Experimental results

Mo0.8Re0.2 (polycrystal, average high-angle boundary, free energy, 2573 K) | experimental | grain-boundary energy 0.475 J/m²
Ag (high-angle boundary, 1223 K) | experimental | grain-boundary energy 0.375 J/m²
Fe (polycrystal, gamma, fcc, average grain boundary, saturated with copper and sulphur, 1373 K) | experimental | grain-boundary energy 0.85 J/m²
Cu | experimental | grain-boundary energy 0.534 J/m²
Pb | experimental | grain-boundary energy 0.2 J/m²
Cu (incoherent twin boundary) | experimental | grain-boundary energy 0.498 J/m²
Pt (fcc, twin boundary on (111)) | experimental | grain-boundary energy 0.161 J/m²
Cu (polycrystal, average grain boundary, in equilibrium with gamma iron, 1273 K) | experimental | grain-boundary energy 0.595 J/m²
Fe (polycrystal, large-angle boundary, free energy) | experimental | grain-boundary energy 0.78 J/m²
Au (polycrystal, large-angle boundary, free energy) | experimental | grain-boundary energy 0.36 J/m²
Cd (P63/mmc, polycrystal, hexagonal A3, average of general boundaries, Cd saturated with 0.25 wt.% Pb, in equilibrium with Cd-Pb eutectic liquid, 521 K) | experimental | grain-boundary energy 0.23933 J/m²
Cu (polycrystal, average high-angle boundaries, 1198 K) | experimental | grain-boundary energy 0.625 J/m²
Ag (fcc, high-angle) | experimental | grain-boundary energy 0.375 J/m²
Co (fcc, coherent twin boundary, 1627 K) | experimental | grain-boundary energy 0.013 J/m²
Al (polycrystal, general high-angle boundary, 723 K) | experimental | grain-boundary energy 0.324 J/m²
W (polycrystal, average of general boundaries, from groove dihedral angles, 1773 K) | experimental | grain-boundary energy 1.24 J/m²